{"formula": "Y2Fe17 (P63/mmc, Th2Ni17 type)", "source": "measured", "unit cell": "a = 8.46 Å, c = 8.31 Å"}